Reported measurements

Experiment gives LiBr(H2O) (on cooling, for Li) an activation energy of ionic conduction of 68 kJ/mol. Experiments find that Ag3SI (II, for Ag) has an activation energy of ionic conduction of 17 kJ/mol. Experiment gives Na3.6Y0.8Ti0.2Si2.8O9 (ceramic, Na5YSi4O12 type, grain part, glass-ceramic crystallized 1000 C 5 h, for Na) an activation energy of ionic conduction of 19.8 kJ/mol. Experiments find that RbAg4I5 (low-temperature regime, before high-temperature crossover, for Ag) has an activation energy of ionic conduction of 9.8 kJ/mol.